Laboratory data

SrS (293 K) by measurement -> heat capacity 11.64 cal/(mol K)
CdCr2S4 (Fd-3m, spinel, Cp, 298.15 K) by measurement -> heat capacity 38.07 cal/(mol K)
MnSO4(H2O)5 (290 to 319 K) by measurement -> heat capacity 78 cal/(mol K)